compound & method & refractive index \\
\hline
Ga2O3 (C2/m, β) & experiment & 1.89 \\
SiO2 (amorphous, film, at 632.8 nm, photo-CVD at 100 C from silane and NO2, as deposited on boron-implanted Si, 298 K) & experiment & 1.45 \\
C (at 350 nm, diamond) & experiment & 2.49 \\
(NPF2)3 (at 589 nm, least principal value) & experiment & 1.395 \\
Zn(OH)2 (P212121, at 589 nm, wülfingite, greatest principal value) & experiment & 1.58 \\
AgI & experiment & 2.22 \\
Ca2P6O17 (at 589 nm, middle principal value) & experiment & 1.511 \\
Ag3AsS3 (at 10600 nm, along c, 293 K) & experiment & 2.5 \\